Reported measurements

According to lab measurements, Ti3Al (P63/mmc, D0_19, for Nb) has a diffusion prefactor D0 of 3.2 cm²/s.
In the laboratory, AgCl (for Cl, 573 to 723 K) shows a diffusion prefactor D0 of 1250 cm²/s.